| formula | Curie-Weiss temperature [K], experimental |
|---|---|
| Gd (α, fit over 418-623 K) | 302 |
| FeSO4 | -30.5 |
| Fe0.15Co0.85As3 (Im-3, skutterudite) | -250 |
| MnAu2 (tetragonal) | 451 |
| Dy2Co3Si5 | 8.7 |
| KMnF3 | -142 |
| CoFe2O4 (Fd-3m, inverse spinel) | 812 |
| Ce2NiB9.7 (Pbam, fit above 250 K) | -111 |
| Ba2ScO3CoP (polycrystal, impurity phase possibly present) | -36 |
| MnSO4(H2O)4 | -0 |
| Na2NiCoF7 | -88 |
| Er4Au (amorphous, splat-cooled foil, high-temperature Curie-Weiss fit) | 31 |
| DyNiSi2 (Cmcm, CeNiSi2 type) | -12 |
| K3MoCl6 (powder, Curie-Weiss fit 15-300 K, about 98% pure) | -5 |
| HoCr4Al8 (I4/mmm, ThMn12 type) | -5 |
| Co2GeO4 (Fd-3m, spinel) | 90 |
| MnGa2O4 (Fd-3m, spinel, tetrahedral-site term of two-term Curie-Weiss fit) | -128 |
| Co0.80Ni0.20Al (Curie-Weiss fit with temperature-independent term) | -113 |
| NdNiAl (Fe2P type) | 5 |
| YbB12 (polycrystal, Curie-Weiss fit, 90 to 1200 K) | -112.2 |
| MgNi1.4Zn0.6 (Fd-3m, MgCu2 type, from interpolated susceptibility data, 81-293 K, no diamagnetic correction) | -836 |
| TbCoSn (Pnma, TiNiSi type) | 15 |
| GdAs (cubic) | -12 |
| Tm (powder) | 10 |
| YbCuAl (Fe2P type) | -34 |
| PuAl2 (Fd-3m, cubic Laves phase (MgCu2 type)) | -150 |
| CuCr2O4 (spinel) | -600 |
| GdNiSi2 (Cmcm, CeNiSi2 type) | -33 |
| Tb | 235 |
| DyNi2Si2 | -4 |
| Gd (P63/mmc, hcp, same parallel and perpendicular to c) | 317 |
| NaNdMnWO6 (P21) | -35 |